Laboratory data

When CrO2 (P42/mnm, rutile structure, for Cr-O) is measured, the bond length is 1.93 Å. When BaNi2(PO4)2 (O bonded to Ba, for P-O) is measured, the bond length is 1.502 Å. When CaBePO4F (herderite, shorter of two, for Ca-F) is measured, the bond length is 2.58 Å. Researchers measured MgSiO3 (ilmenite, average, 6-coordinated Mg, for Mg-O) and found that its bond length is 2.08 Å. When SbI3 (R-3, BiI3 type, for Sb-I) is measured, the bond length is 2.87 Å. Researchers measured Ag3AuTe2 (petzite, for Au-Te) and found that its bond length is 2.53 Å. When Nb (bcc, for Nb-Nb, 298 K) is measured, the bond length is 2.9 Å. Researchers measured KCr(SO4)2(H2O)12 (alum, water H2O(1), second H, for O-H) and found that its bond length is 1.03 Å. Researchers measured C (P63/mmc, 2H hexagonal diamond (lonsdaleite), for C-C) and found that its bond length is 1.54 Å. Researchers measured Cs2MnCl4(H2O)2 (shortest of several Mn-Cl distances, for Mn-Cl) and found that its bond length is 2.54 Å. Researchers measured YBa2Cu3O7 (in-plane Cu(2)-O(2) bond along a, for Cu-O) and found that its bond length is 1.93 Å. Researchers measured NiSb2 (Pnnm, marcasite/loellingite type, four of the six cation-anion bonds, for Ni-Sb, 298 K) and found that its bond length is 2.55 Å.